Laboratory data

Task: give the experimental result for MgFe2O4 (Fd-3m, powder, spinel, Mg 1s, octahedral component, nanocrystalline powder, for Mg).
Answer: core-level binding energy 1304.6 eV